Laboratory data

Experiment gives CuCl (F-43m, sphalerite) a static permittivity of 7.9. Experiment gives BaNd0.5Ta0.5O3 (ceramic, microwave frequency) a static permittivity of 39. Experiment gives Y3Al1.35Fe3.65O12 (garnet) a static permittivity of 14.25. Experiments find that Mg0.95Co0.05TiO3 (at 10 GHz) has a static permittivity of 16.8. Experiment gives LaAlO3 (film) a static permittivity of 27.5. Experiment gives Ba0.995Ce0.005Ti0.99875O3 (ceramic, at 1 kHz, conventionally sintered, mixed tetragonal and orthorhombic, 298 K) a static permittivity of 1163. Experiment gives Hf0.5Zr0.5O2 (film, 10 nm film, 1 kHz, zero bias, oxygen-rich (10 s ozone dose), ferroelectric) a static permittivity of 36. Experiment gives Ge (diamond, 300 K) a static permittivity of 16. Experiment gives PbNb2O6 (ceramic, poled, along poling axis, constant stress (free)) a static permittivity of 225. Experiment gives SnO2 (film, RF sputtered, 14% loss at 1 kHz) a static permittivity of 20. Experiment gives Al2O3 (R-3c, α (sapphire), along c) a static permittivity of 11.58. Experiments find that LiNbO3 (at 94 GHz, along c) has a static permittivity of 27. Experiments find that Si3N4 (ceramic, hot pressed, microwave) has a static permittivity of 8.14. Experiment gives Ba0.5Sr0.5TiO3 (film, 210 nm PLD film on LSCO/MgO, 293 K) a static permittivity of 410. Experiment gives MgAl2O4 (Fd-3m, ceramic, spinel, at 1 MHz) a static permittivity of 8.3. Experiments find that Pb(Yb0.25Nb0.25Ti0.5)O3 (perovskite, 33 component, constant stress, morphotropic phase boundary composition) has a static permittivity of 1800.